- Dy1.2Fe4Si9.8 (768 K): unit cell (experimental) a = 3.979 Å, c = 15.387 Å
- Li0.36Zn0.2Ni0.08Fe2.36O4 (spinel): unit cell (experimental) a = 8.414 Å
- Mg2Sm8Si6O26 (apatite): unit cell (experimental) a = 9.38 Å, c = 6.8 Å
- EuAl4 (I4/mmm, BaAl4 type): unit cell (experimental) a = 4.396 Å, c = 11.17 Å
- Fe2.75Ti0.25O4 (Fd-3m, inverse spinel): unit cell (experimental) a = 8.44 Å
- CeSF (P4/nmm, powder, PbFCl type): unit cell (experimental) a = 4.01 Å
- BaBi4Ti4O15 (Aurivillius, m = 4): unit cell (experimental) a = 5.443 Å, b = 5.432 Å, c = 41.694 Å
- Os2Si3 (tetragonal, Ru2Si3 type): unit cell (experimental) c = 8.962 Å
- LiFe5O8 (P4332, α, inverse spinel, heated in 1 atm O2 at 850 C, trace α-Fe2O3 present): unit cell (experimental) a = 8.346 Å
- TlGaGeSe4 (orthorhombic): unit cell (experimental) a = 17.474 Å, b = 7.41 Å, c = 11.941 Å
- Th0.212La0.788O1.606 (ψ4 (12R), approximate composition, hexagonal cell): unit cell (experimental) a = 3.975 Å
- Na2Pd3O4 (orthorhombic): unit cell (experimental) c = 13.175 Å
- Sn24P3.55As15.75I8 (Pm-3n, type-I clathrate): unit cell (experimental) a = 11.149 Å
- Nb2O5 (T (orthorhombic), 298 K): unit cell (experimental) c = 3.93 Å
- LiTh2(AsO4)3 (monoclinic): unit cell (experimental) a = 17.975 Å, b = 6.956 Å, c = 8.229 Å
- Ca3Co2O6 (hexagonal unit cell, 298 K): unit cell (experimental) a = 9.079 Å, c = 10.381 Å
- Ni50Mn25Ga23Fe2 (Fm-3m, L21 austenite, as-prepared microwire, 298 K): unit cell (experimental) a = 5.826 Å
- Tm2O3 (B-type): unit cell (experimental) a = 13.81 Å, b = 3.447 Å, c = 8.505 Å
- WFe2 (P63/mmc, C14): unit cell (experimental) a = 4.74 Å, c = 7.72 Å
- SmAu1.15Ga2.85 (I4/mmm, Al4Ba type): unit cell (experimental) a = 4.238 Å, c = 10.845 Å
- UAlNiH2.5 (P-62m, Fe2P type): unit cell (experimental) a = 7.182 Å, c = 4.012 Å
- Yb2Se3 (powder, pseudo-cubic subcell): unit cell (experimental) a = 5.66 Å
- TaF5 (monoclinic): unit cell (experimental) a = 9.64 Å, b = 14.45 Å, c = 5.12 Å
- AlCr2 (tI6): unit cell (experimental) a = 3.01 Å
- Na2NpO4 (β): unit cell (experimental) a = 5.936 Å, b = 5.785 Å, c = 11.652 Å
- Ca5(PO4)3F (apatite, natural green apatite, 0.57 wt% CO2, minor rare earths): unit cell (experimental) a = 9.368 Å, c = 6.89 Å
- Sr2InSbO6 (cubic): unit cell (experimental) a = 8.098 Å
- Mn2TiO4 (tetragonal): unit cell (experimental) a = 6.17 Å, c = 8.564 Å
- CeAuGe (P63mc, NdPdSb type): unit cell (experimental) a = 4.457 Å, c = 7.91 Å
- ZrSe2 (P-3m1): unit cell (experimental) c = 6.137 Å
- NaFe(SO4)2 (eldfellite): unit cell (experimental) a = 8.043 Å, b = 5.139 Å, c = 7.115 Å
- Ga2O3 (R-3c, corundum): unit cell (experimental) a = 4.982 Å, c = 13.439 Å